Experimental results

In the laboratory, LaB6 ((100) face, clean, bulk B/La = 5.86, 298 K) shows a work function of 2.6 eV. According to lab measurements, GaAs has a work function of 4.7 eV. In the laboratory, SnTe (cubic, 298 K) shows a work function of 5.4 eV. In the laboratory, W ((116) face) shows a work function of 4.4 eV. According to lab measurements, Nd2O3 (apparent, from Richardson plot) has a work function of 3 eV. According to lab measurements, Ir has a work function of 5 eV. In the laboratory, Pt (approximate) shows a work function of 5.7 eV. In the laboratory, Dy2O3 (effective work function, 1600 K) shows a work function of 2.8 eV. According to lab measurements, W (polycrystal, effective value, rolled ribbon with (100) texture tilted about 5 deg, 1574 K) has a work function of 4.5 eV. According to lab measurements, Tl (polycrystal, α, 298 K) has a work function of 3.8 eV. According to lab measurements, ZnO ((10-10) face, polished and annealed) has a work function of 4.3 eV. In the laboratory, Be (film, polycrystalline, UHV-deposited, contact potential against Au) shows a work function of 5.1 eV. In the laboratory, EuSe (Fm-3m) shows a work function of 4 eV. In the laboratory, Fe (α) shows a work function of 4.7 eV. According to lab measurements, Gd2O3 (apparent (Richardson) work function) has a work function of 3 eV. According to lab measurements, GaAs (undoped, 300 K) has a work function of 4.7 eV. In the laboratory, Mo ((321) face, relative to emitter average) shows a work function of 4.1 eV. In the laboratory, Ge (Fd-3m, diamond) shows a work function of 4.5 eV. According to lab measurements, Mo ((100) face) has a work function of 4.4 eV. According to lab measurements, Zr (Im-3m, polycrystal, β (bcc)) has a work function of 4 eV. According to lab measurements, Ge (undoped, 300 K) has a work function of 4.4 eV. According to lab measurements, Al (clean metal electrode) has a work function of 4.3 eV. According to lab measurements, BaO (Fm-3m, NaCl type) has a work function of 1.2 eV. According to lab measurements, Rb (polycrystal, preferred literature value) has a work function of 2.2 eV.